composition	standard entropy (experimental) [cal/(mol K)]
KMg3AlSi3O10F2 (298 K)	76
ICl (P21/c, α, 298 K)	23
Rb2Si4O9 (298 K)	66
TlF (298 K)	23
TiN (298 K)	7.2
Pb2SiO4 (298 K)	45
ThOCl2 (298 K)	28
Sr2SiO4 (298 K)	36
MgFe2O4 (magnesioferrite, inverse spinel, 298 K)	30
B (crystalline, 298 K)	1.4
Sb2Te3 (298 K)	58
Sb2O3 (298 K)	34
Li2O (Fm-3m, fluorite, 298 K)	9.1
PbF2 (298 K)	26
Nb2O5 (high temp. form, 298 K)	33
Co(OH)2 (298 K)	19